Reported measurements

Experiment gives Cu (printed as conductivity, 298 K) a resistivity of 1.67 μΩ cm.